{"formula": "CdTe (polycrystal, hot-pressed Irtran window material, 293 K)", "source": "experimental", "thermal conductivity [W/(m K)]": 4.1}
{"formula": "InP (2e+16 carriers per cm³, n-type, carriers at 77 K, 300 K)", "source": "experimental", "thermal conductivity [W/(m K)]": 70}
{"formula": "Cu0.71Zn0.29 (273 K)", "source": "experimental", "thermal conductivity [W/(m K)]": 96.9}
{"formula": "MgAl2O4 (spinel, 294 K)", "source": "experimental", "thermal conductivity [W/(m K)]": 11.7}
{"formula": "TiO2 (P42/mnm, rutile, in the basal plane, 300 K)", "source": "experimental", "thermal conductivity [W/(m K)]": 7}
{"formula": "MgO (ceramic, periclase, 373 K)", "source": "experimental", "thermal conductivity [W/(m K)]": 37.68}
{"formula": "Zr0.5Hf0.5NiSn0.99Sb0.01 (polycrystal, half-Heusler, total, approximate value, 298 K)", "source": "experimental", "thermal conductivity [W/(m K)]": 6}
{"formula": "SiC (4H, semi-insulating, in the basal plane, 300 K)", "source": "experimental", "thermal conductivity [W/(m K)]": 471}
{"formula": "Ge0.95Mn0.05Te (2e+21 carriers per cm³, approximate, read from a figure, 100 K)", "source": "experimental", "thermal conductivity [W/(m K)]": 3.5}
{"formula": "Al2O3 (ceramic, sintered substrate)", "source": "experimental", "thermal conductivity [W/(m K)]": 20}
{"formula": "Pb (73 K)", "source": "experimental", "thermal conductivity [W/(m K)]": 41}
{"formula": "Ga2O3 (β, along [001])", "source": "experimental", "thermal conductivity [W/(m K)]": 14.7}